Measurements on SmCrO3 (perovskite, cubic or pseudocubic cell) yield a unit cell of a = 3.812 Å. Measurements on PI3 (hexagonal) yield a unit cell of a = 7.12 Å, c = 7.44 Å. By experiment, one obtains for Al16B6Si2O37 (boralsilite, c-unique monoclinic setting, gamma 91.96 deg) a unit cell of a = 15.079 Å, b = 14.767 Å, c = 5.574 Å. By experiment, one obtains for Na2CaMg5Si8O22(OH)2 (richterite, 298 K) a unit cell of a = 9.91 Å, b = 17.98 Å, c = 5.27 Å.